Measured properties

compound, source, core-level binding energy [eV]
"Al (1s, for Al)", lab-measured, 1558.2
"Ca2Mg5Si8O22(OH)2 (tremolite, 2p, for Mg)", lab-measured, 49.7
"Sr (N2,3, for Sr)", lab-measured, 20
"KI (3s, for K)", lab-measured, 34
"K2SiO3 (amorphous, O 1s, bridging oxygen, glass, for O)", lab-measured, 531.86
"Th (4f5/2, for Th)", lab-measured, 342.4
"Tl (N6 (4f5/2), for Tl)", lab-measured, 122
"V2O5 (powder, shcherbinaite, V 2p3/2, V5+ component, for V)", lab-measured, 517.5
"Cu2S (2p3/2, for Cu)", lab-measured, 932.6
"AlOOH (boehmite, Al 2p, for Al)", lab-measured, 74.2
"NiSO4 (2p3/2 main peak, for Ni)", lab-measured, 856.3
"Y0.50Ca0.50MnO3 (2p3/2, C 1s at 284.8 eV, for Ca)", lab-measured, 347
"Bi2O3 (4f5/2, not normalized to C 1s, for Bi)", lab-measured, 163.8
"BiOCl (powder, tetragonal, 2p3/2, for Cl)", lab-measured, 197.8
"CsPbBr3 (film, orthorhombic, 3d5/2, for Br)", lab-measured, 67.96
"Cu (3p, Ni Fermi edge zero, for Cu)", lab-measured, 75.13
"Pt (3d5/2, for Pt)", lab-measured, 2121
"Bi (5p3/2, for Bi)", lab-measured, 92.8
"ZnO (film, O 1s, component peak in chemical-bath ZnS(O,OH) film on Ni, for O)", lab-measured, 529.8
"Cs (N4, for Cs)", lab-measured, 79
"NiFe2O4 (spinel, 2p3/2, for Ni)", lab-measured, 856.9
"NiCl2 (Ni 2p3/2, literature value shifted by -0.5 eV to align C 1s reference, for Ni)", lab-measured, 854.8
"SbSI ((110) face, 3d3/2, C 1s at 284.5 eV, for I, 293 K)", lab-measured, 629.2
"Na2SeO3 (1s, for Na)", lab-measured, 1070.8